| formula | Néel temperature [K], experimental |
|---|---|
| BaFe2As2 (combined magneto-structural (spin-density-wave) transition) | 135 |
| Pr (coupled nuclear-electronic ordering via hyperfine interaction) | 0.05 |